Reported measurements

- Mg: melting point (lab-measured) 923 K
- AgInSe2: melting point (lab-measured) 1060 K
- H2 (solid, protium): melting point (lab-measured) 14 K
- CaAl2Si2O8: melting point (lab-measured) 1830 K
- HCN: melting point (lab-measured) 260 K
- CaAl2Si2O8 (anorthite, liquidus temperature): melting point (lab-measured) 1830 K
- NbIr (CuAu type): melting point (lab-measured) 2200 K
- Al2Y: melting point (lab-measured) 1760 K
- PSFBr2: melting point (lab-measured) 198 K
- Na2Th(MoO4)3 (incongruent): melting point (lab-measured) 1160 K
- PBr3: melting point (lab-measured) 232 K
- NaNO2: melting point (lab-measured) 559 K